Reported measurements

In the laboratory, Se (hexagonal, approximate value) shows a band gap of 1.8 eV. According to lab measurements, BaCuTeF (P4/nmm, bulk, 298 K) has a band gap of 2.3 eV. In the laboratory, C60 (fcc fullerite, after 9.5 GPa treatment at 300 K) shows a band gap of 1.5 eV. In the laboratory, CdS (approximate value) shows a band gap of 2.3 eV. In the laboratory, InP shows a band gap of 1.43 eV. In the laboratory, Cs2SnCl6 (vacancy-ordered double perovskite) shows a band gap of 3.9 eV. According to lab measurements, Ag2O (Pn-3m, cuprite type) has a band gap of 1.5 eV. According to lab measurements, Si (powder, type II clathrate, guest-free Si136) has a band gap of 1.9 eV. According to lab measurements, CdS (P63mc, wurtzite, direct, 300 K) has a band gap of 2.5 eV. According to lab measurements, Ag2SnSe3 (photoelectric measurements, 293 K) has a band gap of 0.81 eV. According to lab measurements, ZnS (F-43m, zincblende, direct, 77 K) has a band gap of 3.8 eV. According to lab measurements, InSb (low temperature, two-photon magnetoabsorption) has a band gap of 0.24 eV. In the laboratory, Ru2Ge3 (polycrystal, high-temperature modification, thermal gap, from intrinsic resistivity, resistivity vs temperature, 800 to 1100 K) shows a band gap of 0.34 eV. According to lab measurements, LiB3O5 (direct, 298 K) has a band gap of 7.75 eV. In the laboratory, KBr shows a band gap of 7.4 eV. In the laboratory, K10Zn4Ge4S17 shows a band gap of 3.34 eV. According to lab measurements, SnS2 (P-3m1, CdI2 type, indirect, forbidden transitions, optical absorption, 300 K) has a band gap of 2.07 eV. In the laboratory, MoSe2 (2H, three layers thick) shows a band gap of 1.34 eV. In the laboratory, SiC (P63mc, 6H, indirect, 298 K) shows a band gap of 2.93 eV. According to lab measurements, CdS (P63mc, wurtzite, direct) has a band gap of 2.58 eV. According to lab measurements, C (Fd-3m, diamond, 298 K) has a band gap of 5.4 eV. In the laboratory, AlSb (indirect, 4 K) shows a band gap of 1.68 eV. According to lab measurements, GaN (cubic, cathodoluminescence) has a band gap of 3.31 eV. In the laboratory, ZnS (bulk material) shows a band gap of 3.66 eV. In the laboratory, PbSe (interband magneto-optics, 1.5 K) shows a band gap of 0.15 eV. According to lab measurements, HgTlTe2 (tetragonal) has a band gap of 0.2 eV. According to lab measurements, S has a band gap of 3.6 eV. In the laboratory, InAs0.82P0.18 (direct, 300 K) shows a band gap of 0.52 eV. According to lab measurements, C (Fd-3m, diamond, defect-free) has a band gap of 5.5 eV. In the laboratory, CdS (hexagonal, direct, 300 K) shows a band gap of 2.51 eV. In the laboratory, CdS (hexagonal) shows a band gap of 2.42 eV. According to lab measurements, VI3 (bulk) has a band gap of 0.6 eV.